Q: What shear modulus has been measured for Cu?
A: 42.4 GPa.

Task: give the experimental result for ZrB2.
Answer: shear modulus 221 GPa

Task: give the experimental result for Mg1.82Fe0.18SiO4 (Fd-3m, ringwoodite, aggregate average).
Answer: shear modulus 119 GPa

Q: What shear modulus has been measured for Pt (Fm-3m, fcc)?
A: 61 GPa.

Task: give the experimental result for Rh (Fm-3m, fcc).
Answer: shear modulus 147 GPa

Task: give the experimental result for Ge (polycrystal, isotropic aggregate average computed from measured single-crystal constants, 300 K).
Answer: shear modulus 54.5 GPa

Q: What shear modulus has been measured for Au (polycrystal)?
A: 28.2 GPa.

Q: What shear modulus has been measured for ZnO (zincite, isotropic average, 298 K)?
A: 46.8 GPa.

Q: What shear modulus has been measured for CsCl?
A: 10.1 GPa.

Q: What shear modulus has been measured for S (amorphous, glassy, 273 K)?
A: 2.1 GPa.

Q: What shear modulus has been measured for Ni (polycrystal, nanocrystalline electrodeposit, grain size 167 nm, quasi-isotropic)?
A: 79.38 GPa.

Q: What shear modulus has been measured for Mg2SiO4 (γ)?
A: 119 GPa.

Task: give the experimental result for SiC (α).
Answer: shear modulus 165 GPa

Q: What shear modulus has been measured for Fe (α, minimum over directions, along [111])?
A: 59.82 GPa.

Task: give the experimental result for Th.
Answer: shear modulus 27.6 GPa

Task: give the experimental result for NaCl (halite, isotropic average from single-crystal constants, 298 K).
Answer: shear modulus 14.7 GPa